With a band gap of approximately 6.6 eV, BaSi2O2N2 is an insulator. Holmium oxide (Ho2O3) is an insulator. Its band gap is approximately 5.3 eV.